Values from experiment

According to lab measurements, Mo2B (incongruent) has a melting point of 2270 °C.

In the laboratory, Si (approximate) shows a melting point of 1414 °C.

According to lab measurements, ZrSi2 (Cmcm, C49, approximate) has a melting point of 1600 °C.

In the laboratory, RbCr(SO4)2(H2O)12 (hydrate) shows a melting point of 107 °C.

In the laboratory, Mg2SiO4 (forsterite, approximate) shows a melting point of 1890 °C.

In the laboratory, CaAl2O4 (incongruent) shows a melting point of 1602 °C.

According to lab measurements, HSO3F has a melting point of -89 °C.

According to lab measurements, CdI2 (hexagonal) has a melting point of 388 °C.

In the laboratory, WOF4 (monoclinic) shows a melting point of 105 °C.

In the laboratory, Dy2O3 shows a melting point of 2408 °C.

According to lab measurements, GdB6 (Pm-3m, cubic, CsCl type) has a melting point of 2510 °C.

In the laboratory, PdSi (congruent) shows a melting point of 900 °C.

In the laboratory, SiF2(NCO)2 shows a melting point of -75 °C.

In the laboratory, K2MnF4 shows a melting point of 795 °C.

In the laboratory, Gd3Sc2Ga3O12 (garnet, Nd-doped, 2e20 cm-3) shows a melting point of 1850 °C.

In the laboratory, NbSi2 (P6222, CrSi2 type) shows a melting point of 1950 °C.

According to lab measurements, ZnO (approximate) has a melting point of 1970 °C.

In the laboratory, Ca3UO6 shows a melting point of 2175 °C.

In the laboratory, Na4CaSi3O9 (incongruent) shows a melting point of 1141 °C.

According to lab measurements, NdB6 (cubic) has a melting point of 2610 °C.

In the laboratory, HfN (approximate) shows a melting point of 3300 °C.

In the laboratory, Ba2MnCl6 (incongruent) shows a melting point of 581 °C.

In the laboratory, Ti (β) shows a melting point of 1668 °C.

According to lab measurements, ZnS has a melting point of 1680 °C.

According to lab measurements, K has a melting point of 65 °C.

In the laboratory, Fe3(PO4)2 shows a melting point of 1115 °C.

In the laboratory, AuSb2 (incongruent) shows a melting point of 458 °C.

In the laboratory, NF3 (solid) shows a melting point of -208 °C.

According to lab measurements, (Na2O)(Al2O3)5.33 (R-3m, β''-Al2O3) has a melting point of 2000 °C.

In the laboratory, CsMn(SO4)2(H2O)12 (alum, cubic, melts in its water of crystallization; loses water below this temperature) shows a melting point of 40 °C.

In the laboratory, ZrBr4 (cubic) shows a melting point of 450 °C.

According to lab measurements, Mg(BO2)2 has a melting point of 988 °C.